Reported measurements

Researchers measured Ba3Eu4O9 (thermionic, 1300 K) and found that its work function is 2.41 eV.
Researchers measured Al ((110) face) and found that its work function is 4.45 eV.
When B (polycrystal, not well substantiated) is measured, the work function is 4.45 eV.
When C (monolayer, graphene, neutral (undoped) graphene) is measured, the work function is 4.5 eV.
When Re is measured, the work function is 4.95 eV.
When Ca (film, polycrystalline) is measured, the work function is 2.87 eV.
When Cd (average of many determinations) is measured, the work function is 4.1 eV.
When LaB6 ((100) face, clean, bulk B/La = 5.86, 298 K) is measured, the work function is 2.6 eV.